Q: What isomer shift has been measured for Sm2Fe17N2.61 (powder, 6c site, against α-Fe at room temperature, for Fe, 85 K)?
A: 0.26 mm/s.

Q: What isomer shift has been measured for K2SbSO4F3 (relative to InSb, for Sb)?
A: -4.69 mm/s.